Q: What Debye temperature has been measured for ZnTe (extrapolated to 0 K, calorimetric)?
A: 219 K.